Laboratory data

Researchers measured CdS (at 633 nm, along c) and found that its refractive index is 2.477. Researchers measured CoSO4(H2O)5 (at 589 nm, cobalt-chalcanthite, triclinic (?), middle principal value) and found that its refractive index is 1.549.